formula, source, birefringence
"Al2O3 (R-3c, sapphire, visible, approximate)", measured, 0.008
CaMg2Al(SiAl3O10)(OH)2 (clintonite), measured, 0.012
Al6Si2O13, measured, 0.01
"K2Ca2Mg(SO4)4(H2O)2 (at 589 nm, polyhalite)", measured, 0.019
"Pb5(VO4)3Cl (at 589 nm, vanadinite, uniaxial negative)", measured, 0.066
"SiO2 (at 589 nm, β-cristobalite (low))", measured, 0.003
"SrSO4 (at 589 nm, celestine)", measured, 0.011
"Al2SiO5 (at 589 nm, fibrolite (sillimanite))", measured, 0.019
"CaAl2Si2O8 (P-1, at 589 nm, anorthite)", measured, 0.013
"Be3Al2Si6O18 (P6/mcc, beryl, emerald variety)", measured, 0.006
"CaWO4 (at 589 nm, scheelite, uniaxial positive)", measured, 0.014
"NaCaBeSi2O6F (at 589 nm, leucophanite)", measured, 0.025
KLiFeAl(AlSi3O10)(OH)2 (zinnwaldite), measured, 0.03
"Mg3Si4O10(OH)2 (at 589 nm, talc, maximum birefringence)", measured, 0.05
"LiNbO3 (at 589 nm, linobate)", measured, 0.09
"CaMoO4 (at 589 nm, powellite)", measured, 0.011